Measured properties

- CaCO3 (natural mineral, single value, polymorph): refractive index (measured) 1.59
- Na3HP2O6(H2O)9 (at 589 nm, middle principal value, 298 K): refractive index (measured) 1.4738
- ZnSO4(H2O)7 (at 589 nm, goslarite): refractive index (measured) 1.48
- Na3AlF6 (at 589 nm, cryolite, monoclinic, middle principal value): refractive index (measured) 1.3389
- Al2O3 (R-3c, at 589 nm, corundum, mean over optical directions): refractive index (measured) 1.766
- AlAsO4(H2O)2 (Pbca, at 589 nm, mansfieldite, least principal value): refractive index (measured) 1.622
- TlClO4 (at 589 nm, greatest principal value): refractive index (measured) 1.6541
- InP (at 918 nm, at the bandgap wavelength): refractive index (measured) 3.45
- Al2O3 (P-4m2, at 589 nm, δ (deltalumite), along c): refractive index (measured) 1.653
- Tb3Ga5O12 (at 633 nm, 300 K): refractive index (measured) 1.976
- KAl2(AlSi3O10)(OH)2 (at 589 nm, muscovite, natural, 1.37% Fe2O3, least principal value): refractive index (measured) 1.557
- BaF2 (at 2000 nm, cubic, 298 K): refractive index (measured) 1.4647